Reported measurements

Experiments find that La0.667Ca0.333Mn0.9Fe0.1O3 (Pnma, powder, orthorhombic perovskite, in 500 Oe) has a Curie temperature of 160 K.